According to lab measurements, Zr2(WO4)(PO4)2 (along b, 60 to 300 K) has a linear thermal expansion coefficient of 2.5 10⁻⁶/K.
In the laboratory, Be3Al2Si6O18 (beryl, along a, 298 to 873 K) shows a linear thermal expansion coefficient of 2.8 10⁻⁶/K.
According to lab measurements, Sn (β, 273 to 373 K) has a linear thermal expansion coefficient of 23.5 10⁻⁶/K.
In the laboratory, Si3N4 (ceramic, hot-pressed sintered body) shows a linear thermal expansion coefficient of 3.2 10⁻⁶/K.